Reported measurements

AlN (ceramic, 5 wt% Y2O3 sintering aid, annealed 30 h at 1800 C, 298 K) was studied experimentally, and its thermal conductivity equals 223 W/(m K).